Reported measurements

Experiments find that Fe(OH)3 (bernalite, for Fe, 81 K) has a hyperfine field of 55.7 T. Experiments find that Fe22Pd78 (disordered alloy, for Fe, 298 K) has a hyperfine field of 26.7 T.